Measured properties

| formula | heat capacity [J/(mol K)], measured |
|---|---|
| Tb (293 K) | 29 |
| NaAlSi3O8 (albite, mean over range, 273 to 373 K) | 217 |
| Be (298 K) | 16 |
| KHSO4 (308 K) | 139 |
| Li (bcc, 300 K) | 25 |
| Al23O27N5 (ceramic, spinel-type ALON, 296 K) | 874 |
| Fe (mean over the range, 293 to 373 K) | 26 |
| Pb (Fm-3m, fcc, mean over 0-100 C, 273 to 373 K) | 27 |
| Mg2Al4Si5O18 (cordierite) | 460 |
| Ag2S (298 K) | 76 |
| Pt | 26 |
| Ce (fcc, 298 K) | 29 |